Laboratory data

formula	Schottky barrier for electrons (measured) [eV]
Si (n-type Si, C54 TiSi2 contact, with TiSi2)	0.6
SiC (n-type, highest reported value, with Cr, 300 K)	1.2
SiC (P63mc, (0001) face, 4H, n-type, Si face, with Au, 300 K)	1.85
AlAs (vacuum cleaved, with Pt, 300 K)	1
GaAs (Pt/Ni bilayer contact, unreacted, up to 200 C, with Ni)	0.88
TiO2 (approximate, junction annealed in air at 250 C, with Au)	0.9
Ge (n-type, effective barrier, sputtered nitride, with WN0.09)	0.42
GaN (1.3e+17 carriers per cm³, neutron-irradiated 60 h (DTN area), high 14C content, leaky non-ideal diode, ideality factor 1.79, with Pt)	0.521
Si ((111) face, n-type, epitaxial type B interface, with NiSi2)	0.79
SrTiO3 (n-type, in air, with Rh)	1
Si (n-type, 11 ohm cm, ideality 1.07, formed at 400 °C, with PtSi)	0.84
GaAs (tungsten nitride WNx MESFET gate, 298 K)	0.65
ZnO (acid etched, with Pd)	0.61
GaAs ((111) face, n-type, chemically etched surface, with Sn, 300 K)	0.65
ZnSe (vacuum-cleaved surface, with Au, 298 K)	1.36
PbO (n-type, with Ag, 300 K)	0.95